Values from experiment

KBr (Fm-3m, NaCl type) by measurement -> linear thermal expansion coefficient 40 10⁻⁶/K
Sb (along a, 293 K) by measurement -> linear thermal expansion coefficient 8.4 10⁻⁶/K
Zn (along c, 283 K) by measurement -> linear thermal expansion coefficient 64.5 10⁻⁶/K
BN (P63/mmc, hexagonal (graphite-like), along c, 300 K) by measurement -> linear thermal expansion coefficient 38 10⁻⁶/K